SiO2 (amorphous, fused silica, fiber) by measurement -> Young's modulus 69 GPa